Experimental results

Experiments find that Tl3AsSe3 has a unit cell of a = 9.8 Å, c = 7.08 Å.

Experiments find that YAl (orthorhombic) has a unit cell of a = 3.884 Å, b = 11.522 Å, c = 4.385 Å.

Experiment gives La13Al12Si18O15N39 (cubic) a unit cell of a = 13.495 Å.

Experiments find that BaSiN2 (orthorhombic) has a unit cell of a = 5.585 Å, b = 7.541 Å, c = 11.34 Å.

Experiment gives ZnMn2O4 (tetragonally distorted spinel, face-centred pseudo-cubic cell, 298 K) a unit cell of c = 9.228 Å.

Experiments find that LaSBr (CeSI type, orthorhombic) has a unit cell of a = 7.19 Å, b = 13.99 Å, c = 7.02 Å.

Experiments find that SrLaGaO4 has a unit cell of a = 3.84 Å.

Experiments find that Ag2Al (P63/mmc, hcp) has a unit cell of a = 2.858 Å, c = 4.607 Å.

Experiments find that S (face-centred orthorhombic, 298 K) has a unit cell of a = 10.465 Å, b = 12.866 Å, c = 24.486 Å.

Experiments find that Nd (hexagonal ABAC, 293 K) has a unit cell of a = 3.658 Å, c = 11.802 Å.

Experiment gives Ca2Al(OH)6I(H2O)2 (R-3, iodoaluminate AFm) a unit cell of a = 5.772 Å, c = 26.538 Å.

Experiment gives La0.85Eu0.05Sm0.1BO3 (powder, aragonite) a unit cell of a = 5.841 Å, b = 8.197 Å, c = 5.089 Å.

Experiment gives NpH2.30 (cubic, 300 K) a unit cell of a = 5.349 Å.

Experiments find that SmS0.55Sb0.45 (298 K) has a unit cell of a = 6.07 Å.

Experiments find that AuTe2Br (orthorhombic) has a unit cell of a = 8.946 Å, b = 4.038 Å, c = 12.389 Å.

Experiments find that CuBe (Pm-3m, CsCl type) has a unit cell of a = 2.705 Å.

Experiment gives K2SO4 (β) a unit cell of a = 7.485 Å, b = 10.067 Å, c = 5.726 Å.

Experiment gives Gd3MnB7 (298 K) a unit cell of a = 3.488 Å, b = 15.875 Å, c = 9.399 Å.

Experiment gives (NH4)1.6K2.4(H2P2O7)2(H2O) (approximate NH4/K ratio) a unit cell of a = 19.22 Å, b = 7.64 Å, c = 10.39 Å.

Experiments find that SbF3 (C2cm setting) has a unit cell of a = 4.95 Å, b = 7.46 Å, c = 7.26 Å.

Experiment gives NaBr (Fm-3m, rock-salt, 298 K) a unit cell of a = 5.97 Å.

Experiment gives Bi2S3 (bismuthinite, stibnite type) a unit cell of a = 11.15 Å, b = 11.3 Å, c = 3.981 Å.

Experiment gives Ca2Gd3(SiO4)2(PO4)O (apatite) a unit cell of a = 9.38 Å, c = 6.88 Å.

Experiment gives KYb3F10 (Fm-3m, powder, γ) a unit cell of a = 11.43 Å.